composition & method & Vickers hardness [kgf/mm²] \\
\hline
Tc (P63/mmc, hcp, annealed at 950 °C) & experiment & 151 \\